Measured properties

[experimental] Gd2O2Bi (I4/mmm, ThCr2Si2 type): Curie-Weiss temperature = -25 K
[experimental] NiO (face-centred cubic): Curie-Weiss temperature = -1310 K